{"formula": "Al (at 10600 nm)", "source": "experimental", "reflectance [%]": 96.9}
{"formula": "Ni (at 1700 nm, polished plate, 5 deg incidence, 298 K)", "source": "experimental", "reflectance [%]": 73}
{"formula": "Cu2O (Pn-3m, at 650 nm, cuprite)", "source": "experimental", "reflectance [%]": 23.5}
{"formula": "AgPb4Sb4S10 (at 420 nm, zoubekite, R2, anisotropic section)", "source": "experimental", "reflectance [%]": 44.3}
{"formula": "C (P63/mmc, at 700 nm, graphite, minimum)", "source": "experimental", "reflectance [%]": 8}
{"formula": "AgBiTe2 (at 580 nm, volynskite, R2, maximum for anisotropic grain)", "source": "experimental", "reflectance [%]": 54.9}
{"formula": "W (at 124 nm)", "source": "experimental", "reflectance [%]": 28.7}
{"formula": "Ta (at 4000 nm)", "source": "experimental", "reflectance [%]": 93}